Values from experiment

formula	hole mobility (measured) [cm²/(V s)]
InSb (zincblende, drift, 300 K)	850
IrSb3 (Im-3, skutterudite, p-type, 1173 K)	220
LaCuOSe (P4/nmm, film, 1.7e+21 carriers per cm³, epitaxial film, Mg-doped, 298 K)	3.5
SiC (3C, at doping of 1e16 cm-3, 298 K)	40
Si (3.5e+14 carriers per cm³, p-type, B-doped, Hall, 298 K)	377
GaP (film, p-type, 1e16-1e18 per cm3, as-grown (111) epitaxial film on spinel, 10 um thick, below bulk value)	80
Pb0.8Sn0.2Te (5.8e+19 carriers per cm³, p-type, 1.9e-3 at.% Ag, Hall, 300 K)	142
C (Fd-3m, film, diamond, B-doped, homoepitaxial layer, 298 K)	1340
Ge (film, p-type evaporated film, 0.5 um thick)	49
SiC (F-43m, 3C, 298 K)	40
Fe (Hall, 298 K)	2.45
PbTe (listed as (light) hole mobility, 298 K)	750
CdSb (300 K)	362
SiC (P63mc, 1e+16 carriers per cm³, 4H, carriers is doping density)	115
GaSb (F-43m, zinc blende, 300 K)	1420
Si (dopant concentration below 1e15 cm-3, 298 K)	400
GaP (77 K)	2000
BP (286 K)	100
Hg0.7Cd0.3Te (film, 1e+18 carriers per cm³, p-type, as-grown epilayer, Hall, 300 K)	60
Mg3Sb2	100
InSb (purest available material, drift, 300 K)	850
ZnSe (film, 2.2e+17 carriers per cm³, p-type, N-doped epilayer, Hall, 293 K)	34.3
BN (F-43m, 5e+18 carriers per cm³, zincblende, p-type, highest achieved, 298 K)	500
SiC (P63mc, 6H, 300 K)	100
GaP (F-43m, 1e+18 carriers per cm³, zincblende, low impurity and defect content)	50
ZnSnAs2 (impure p-type, preliminary value)	22
SiC (6H, p-type Acheson, Al-doped near 1e19 cm-3, maximum versus temperature, Hall, 200 K)	25
InAs (lightly doped, 300 K)	460
InSb (F-43m, zincblende, 300 K)	800
Ge (film, p-type evaporated film, 0.2 um thick)	33
C (diamond, bulk, 300 K)	1800
Si (doping 1e14 cm-3, 300 K)	450